Values from experiment

Si0.98H0.02 (amorphous, film, a-Si:H, 2% hydrogen, approximate) was studied experimentally, and its optical gap equals 1.5 eV.
CuCrO2 (film, combustion-processed film, 180 C) was studied experimentally, and its optical gap equals 3.0 eV.
As measured, SnO2 (P42/mnm, rutile, direct, E parallel c, alpha squared extrapolation, optical absorption, along c, 298 K) is found to have an optical gap of 3.8 eV.
As measured, AgInTe2 (77 K) is found to have an optical gap of 1.1 eV.